Reported measurements

formula & method & optical gap [eV] \\
\hline
Zr0.95Y0.05O1.975 (film, direct allowed transition fit; aerosol-assisted CVD film, Tauc plot) & experiment & 5.94 \\